Measured properties

| composition | hole mobility [cm²/(V s)], measured |
|---|---|
| TlBr (Pm-3m, CsCl type) | 4 |